Measured properties

Researchers measured Tl (sublimation enthalpy) and found that its cohesive energy is 182 kJ/mol.
Researchers measured Mo (enthalpy of atomisation at 298 K, 298 K) and found that its cohesive energy is 664 kJ/mol.